| Material | E_g (eV) |
|---|---|
| CePt4Ge12 | 0 |
| CeRh | 0 |
| CeO2 | 3.2 |
| Ce7Ni3 | 0 |